- FeCl3(H2O)6: magnetic order (lab-measured) antiferromagnetic